formula, source, core-level binding energy [eV]
"In (3p1/2, for In)", experimental, 703